The conduction band of Hg₃Se₂Cl₂ lies about 3.2 eV above its valence band.

Another example is thallium monoselenide (TlSe), with a band gap of 0.74 eV.

The band gap of gold monoselenide is around 0.6 eV.

Iron diselenide possesses a band gap of 0.9 eV.